Laboratory data

Al2O3 (ceramic, sintered) | measured | Young's modulus 324 GPa